Values from experiment

## KMg3AlSi3O10F2 (at 589 nm, fluorphlogopite, monoclinic, least principal value)
Experimental results
refractive index: 1.519

## (UO3)4(H2O)9 (at 589 nm, schoepite, middle principal value)
Experimental results
refractive index: 1.714

## LiAlSi2O6 (C2/c, at 589 nm, spodumene, least principal value)
Experimental results
refractive index: 1.66

## Ge (at 619 nm, bulk sample)
Experimental results
refractive index: 5.3

## Al2SiO4F2 (at 589 nm, topaz, colourless)
Experimental results
refractive index: 1.61

## TlBr (Pm-3m, at 436 nm, CsCl type)
Experimental results
refractive index: 2.652

## Sc2SiO5 (C2/c, monoclinic C2/c, middle principal value)
Experimental results
refractive index: 1.84

## LiF (at 10000 nm)
Experimental results
refractive index: 1.1005

## LiNbO3 (at 589 nm, birefringent crystal)
Experimental results
refractive index: 2.25

## MgF2 (at 546 nm, in the basal plane, 293 K)
Experimental results
refractive index: 1.3786

## KNbO3 (at 1064.2 nm, least principal value)
Experimental results
refractive index: 2.1196

## KClO3 (at 589 nm, monoclinic, greatest principal value)
Experimental results
refractive index: 1.523

## BaSi2O5 (at 589 nm, least principal value)
Experimental results
refractive index: 1.597

## K2MgSi3O8 (at 589 nm, hexagonal, along c)
Experimental results
refractive index: 1.524

## ZnO (P63mc, film, at 632.8 nm, wurtzite, sputtered, c axis normal to film)
Experimental results
refractive index: 1.973

## Na4SiO4 (at 589 nm, α (high temperature), least principal value)
Experimental results
refractive index: 1.524